H2O (ice Ih, polarised perpendicular to c, in the basal plane, 257 K) by measurement -> transverse speed of sound 1.93 km/s